Laboratory data

composition	formation enthalpy (lab-measured) [kJ/mol]
ZrSi (298 K)	-155
Nb0.33H0.67	-20
CeO2 (cubic)	-1090
H3PO3 (298 K)	-964
TiO2 (I41/amd, anatase, 298 K)	-912
GaCl3 (298 K)	-524
SmH2	-200
MnSiO3 (298 K)	-1320
B2O3 (amorphous, vitreous, 298 K)	-1250
NiAl (β-brass type, 298 K)	-118
SnBr4 (P21/c, monoclinic)	-377
UOBr2 (re-analysed with reaction entropy constrained, 298.15 K)	-971
Fe(OH)2 (298 K)	-573
CaB4O7 (298 K)	-3360
MgGa2 (referred to solid Mg and solid Ga)	-34
FeI2(NH3)2 (298 K)	-385